Experimental results

[experimental] Na2CsC60 (Pa-3, powder, primitive cubic, 298 K): unit cell = a = 14.133 Å